Reported measurements

According to lab measurements, Bi1.6Pb0.4Sr1.8Ba0.2Ca2Cu2.2Ni0.8O10.196 (ceramic, pellet pressed at 0.9 GPa before sintering, measured at ambient pressure) has a superconducting temperature of 100 K.
According to lab measurements, Mo6Se7I (Chevrel phase) has a superconducting temperature of 7.6 K.
According to lab measurements, U0.985La0.015Be13 has a superconducting temperature of 0.57 K.
According to lab measurements, Be35Zr65 (amorphous, metallic glass) has a superconducting temperature of 2.6 K.
In the laboratory, Tl2Ba2CaCu2O8 (2212) shows a superconducting temperature of 110 K.
In the laboratory, Nb3Sn (Pm-3n, A-15) shows a superconducting temperature of 18.4 K.
According to lab measurements, La1.59Na0.41CuO4 (transition midpoint; nominal O4) has a superconducting temperature of 18 K.
According to lab measurements, ScRu2 (Laves) has a superconducting temperature of 2.3 K.